Experimental results

By experiment, one obtains for Zr (α, for H, 873 to 1087 K) a diffusion prefactor D0 of 0.014 cm²/s. Measurements on Ta (for H) yield a diffusion prefactor D0 of 0.00034 cm²/s. By experiment, one obtains for Si (for Si) a diffusion prefactor D0 of 1800 cm²/s. Measurements on TiAl (P4/mmm, L1_0, for Nb) yield a diffusion prefactor D0 of 1.5 cm²/s.